Reported measurements

According to lab measurements, HoBO3 (vaterite type, orthorhombic cell, possibly hexagonal) has a unit cell of a = 3.776 Å, b = 6.54 Å, c = 8.8 Å.

In the laboratory, Tl2Ba2Ca3Cu4O12 (I4/mmm, Tl-2234) shows a unit cell of a = 3.85 Å, c = 41.984 Å.

According to lab measurements, Nb2C (α, orthorhombic ζ-Fe2N type) has a unit cell of a = 10.92 Å, b = 4.974 Å, c = 3.09 Å.

In the laboratory, Sr10(PO4)6(OH)2 (apatite) shows a unit cell of a = 9.76 Å, c = 7.27 Å.

According to lab measurements, CrO3 (orthorhombic) has a unit cell of c = 4.789 Å.

According to lab measurements, RbH2PO4 (I-42d, paraelectric, F-4d2 setting of I-42d, Z = 8, 155 K) has a unit cell of a = 10.718 Å, c = 7.246 Å.

In the laboratory, Cu2S (high digenite, cubic) shows a unit cell of a = 5.725 Å.

According to lab measurements, PuAs has a unit cell of a = 5.86 Å.

In the laboratory, Na2.5Zr2P1.5Si1.5O12 (powder, rhombohedral) shows a unit cell of a = 8.9 Å.

According to lab measurements, CuPtAsS2 (daomanite) has a unit cell of a = 5.875 Å, b = 15.79 Å, c = 3.761 Å.

In the laboratory, Ba3Sb4.66S10 shows a unit cell of a = 8.96 Å, b = 8.23 Å, c = 26.76 Å.

In the laboratory, RbCrF5 (hexagonal) shows a unit cell of a = 6.985 Å, c = 12.12 Å.

In the laboratory, CaMg3(CO3)4 (R32, huntite) shows a unit cell of a = 9.505 Å.

According to lab measurements, CoAs (MnP type (B31), Pbnm setting) has a unit cell of a = 5.869 Å, b = 5.292 Å, c = 3.458 Å.

In the laboratory, Nd(OH)MoO4 shows a unit cell of a = 5.37 Å, b = 12.56 Å, c = 6.83 Å.

In the laboratory, MoP (WC type, hexagonal) shows a unit cell of a = 3.23 Å, c = 3.207 Å.

According to lab measurements, Na2Mg6Si8O22F2 (NaMg-fluorrichterite (amphibole)) has a unit cell of a = 9.67 Å, b = 17.92 Å, c = 5.27 Å.

According to lab measurements, NbS3 (type II, monoclinic) has a unit cell of a = 9.9 Å, b = 3.4 Å, c = 18.3 Å.

According to lab measurements, YBa2Cu3O7 (orthorhombic, oxygen content 7-y) has a unit cell of a = 3.82 Å, b = 3.89 Å.

In the laboratory, Na7Np6F31 (R-3) shows a unit cell of c = 9.785 Å.

According to lab measurements, ZnO (P63mc, film, wurtzite) has a unit cell of a = 3.25 Å, c = 5.19 Å.

In the laboratory, SmNi0.6Ge1.4 (P6/mmm, AlB2 type) shows a unit cell of a = 4.135 Å, c = 4.059 Å.

According to lab measurements, Y(OH)2Cl (1s monoclinic) has a unit cell of a = 6.14 Å, b = 3.62 Å, c = 6.6 Å.

In the laboratory, Ti0.3W0.7 (Im-3m, bcc) shows a unit cell of a = 3.167 Å.